Experimental results

Zr2Si (I4/mcm, CuAl2 type) by measurement -> unit cell a = 6.568 Å
AlN (P63mc, 2H) by measurement -> unit cell a = 3.114 Å, c = 4.986 Å